Experimental results

According to lab measurements, Tl (P63/mmc, hcp) has a shear modulus of 2.8 GPa.

According to lab measurements, LiF (polycrystal, 298 K) has a shear modulus of 46 GPa.

According to lab measurements, ThO2 (isotropic average from single-crystal elastic constants, 298 K) has a shear modulus of 97 GPa.

In the laboratory, (Mg0.91Fe0.085)2SiO4 (olivine, Hill average of single-crystal constants, 298 K) shows a shear modulus of 81 GPa.

According to lab measurements, Ti (300 K) has a shear modulus of 43 GPa.

According to lab measurements, Ti (approximate) has a shear modulus of 43 GPa.

In the laboratory, CsCl (Pm-3m, CsCl type, Hill average from single-crystal constants, 286 K) shows a shear modulus of 10 GPa.

In the laboratory, Cu0.7Zn0.3 (polycrystal, 70-30 brass) shows a shear modulus of 36 GPa.

In the laboratory, CuCl (F-43m, zincblende, Hill average from single-crystal stiffnesses) shows a shear modulus of 8.8 GPa.

In the laboratory, Au (torsion modulus, rod axis along given direction, along [111]) shows a shear modulus of 18 GPa.

According to lab measurements, ZrC (Fm-3m, NaCl type (B1), porous sample, density 6.118 g/cm3, 298 K) has a shear modulus of 124 GPa.

In the laboratory, Mn shows a shear modulus of 77 GPa.

In the laboratory, Ni (Fm-3m, fcc) shows a shear modulus of 74 GPa.

In the laboratory, Ir shows a shear modulus of 214 GPa.

In the laboratory, VN (isotropic average) shows a shear modulus of 159 GPa.

According to lab measurements, Cu (polycrystal, coarse-grained, 298 K) has a shear modulus of 48 GPa.

According to lab measurements, Be3Al2Si6O18 (beryl, 298 K) has a shear modulus of 79 GPa.

In the laboratory, Pd shows a shear modulus of 50 GPa.

According to lab measurements, FeCr2O4 (Fd-3m, chromite, spinel, 298 K) has a shear modulus of 105 GPa.

In the laboratory, Cu0.72Zn0.28 (polycrystal, α) shows a shear modulus of 40 GPa.

In the laboratory, V2O3 (R-3c, α-Al2O3 type (trigonal), Hill average, 298 K) shows a shear modulus of 81 GPa.

In the laboratory, NiO (fully dense, 298 K) shows a shear modulus of 84 GPa.

According to lab measurements, Al (macroscopically isotropic) has a shear modulus of 27 GPa.

According to lab measurements, CaSO4 (anhydrite, Voigt-Reuss-Hill average, 298 K) has a shear modulus of 29 GPa.

In the laboratory, HfC (Fm-3m, NaCl type, sample density 11.94 g/cm3, not fully dense, 298 K) shows a shear modulus of 182 GPa.

According to lab measurements, W (Voigt average from single-crystal elastic constants) has a shear modulus of 160 GPa.

According to lab measurements, Gd (low reliability) has a shear modulus of 22 GPa.

According to lab measurements, Sc has a shear modulus of 29 GPa.

In the laboratory, Be shows a shear modulus of 143 GPa.

In the laboratory, B4C (R-3m, 300 K) shows a shear modulus of 190 GPa.

According to lab measurements, MgAl2O4 (isotropic average from single-crystal elastic constants, 298 K) has a shear modulus of 117 GPa.

In the laboratory, Nb (293 K) shows a shear modulus of 37 GPa.